Experimental results

When Y2(SO4)3(H2O)8 (monoclinic) is measured, the density is 2.6 g/cm³.
Researchers measured SiO2 (C2/c, coesite, specific gravity, synthetic material) and found that its density is 2.93 g/cm³.
Researchers measured Cu0.951Zn0.049 (5 wt% Zn) and found that its density is 8.87 g/cm³.
When Be (wire or fibre, typical value) is measured, the density is 1.85 g/cm³.
When Ca0.75Na0.25Al1.75Si2.25O8 (bytownite, triclinic, given as specific gravity) is measured, the density is 2.73 g/cm³.
When B4C (whisker) is measured, the density is 2.52 g/cm³.
When Mg6Cr2CO3(OH)16(H2O)4 (stichtite) is measured, the density is 2.18 g/cm³.
When Mn(UO2)2(PO4)2(H2O)8 (P21/c, lehnerite, from X-ray cell) is measured, the density is 3.717 g/cm³.